formula	activation energy of diffusion (experimental) [eV]
SiC (P63mc, 6H, fast component, along (001), for Be, 1973 to 2523 K)	3.1
GaAs (for S)	2.95
Ni0.97S (for S, in the basal plane, 1073 to 1153 K)	3.79
NaCl (intrinsic region, for Na)	2.04
RbCl (for Rb, 841 to 970 K)	1.99
Si (for O)	2.561
UO2.06 (constant composition, oxygen excess, for O)	1.3
BeO (polycrystal, for Be, 1773 to 2403 K)	2.12
Fe0.485Al0.515 (B2, single-exponential fit, for Fe)	3.44
LiNaSO4 (bcc, for Ca)	0.54
Cd (for Cd, along c)	0.78923
ZnSb (polycrystal, lattice term, above 400 C, for Sn, 673 to 773 K)	1.5
Ge (self-diffusion, for Ge)	2.98
Al (film, lattice self-diffusion, for Al)	1.4
Co (technical cobalt, 98.4% purity, for Co)	2.6886
NaCl (vacancy-pair contribution only, for Na)	2.35
GaAs (for As)	3
Si (neutral-defect term of the doping-dependent diffusivity, for P)	3.66
Cu (for Cu, 773 to 1273 K)	2.0381
AgCl (below 350 C, for Zn)	0.77
Ni75Al25 (Pm-3m, L1_2, for Ni)	3.15
PbS (stoichiometric (n = p), sulfur vapour, for S, 773 to 1023 K)	1.38
Fe (δ, for O)	0.99859
Ge (for Ge)	2.9921